{"formula": "GaAs (unannealed to 500 C anneal, approximate value, with W)", "source": "experimental", "Schottky barrier for electrons [eV]": 0.65}
{"formula": "Ge (n-type, non-ideal diode, with Au, 298 K)", "source": "experimental", "Schottky barrier for electrons [eV]": 0.63}
{"formula": "GaAs ((100) face, n-type, 1.5 A Se interlayer, with Al)", "source": "experimental", "Schottky barrier for electrons [eV]": 0.53}
{"formula": "GaAs (n-type; average where reported values spread, with Pb, 300 K)", "source": "experimental", "Schottky barrier for electrons [eV]": 0.91}
{"formula": "Si (n-type, typical value, with Al)", "source": "experimental", "Schottky barrier for electrons [eV]": 0.7}
{"formula": "Si (n-type, with GdSi2)", "source": "experimental", "Schottky barrier for electrons [eV]": 0.37}
{"formula": "GaAs ((110) face, n-type, clean surface, with Ag)", "source": "experimental", "Schottky barrier for electrons [eV]": 0.88}
{"formula": "ZnO (organic clean, air exposed; ideality factor 1.0, with Cu)", "source": "experimental", "Schottky barrier for electrons [eV]": 0.58}
{"formula": "Si ((111) face, clean cleaved surface, with Ag)", "source": "experimental", "Schottky barrier for electrons [eV]": 0.68}
{"formula": "Ga2O3 (C2/m, 3e+17 carriers per cm³, β, n-type, TiN by ALD at 350 C, ideality factor 1.09, with TiN)", "source": "experimental", "Schottky barrier for electrons [eV]": 0.98}
{"formula": "Si (epitaxial Si overgrown on CoSi2, approximate, with CoSi2)", "source": "experimental", "Schottky barrier for electrons [eV]": 0.69}
{"formula": "GaN (with TaN)", "source": "experimental", "Schottky barrier for electrons [eV]": 0.68}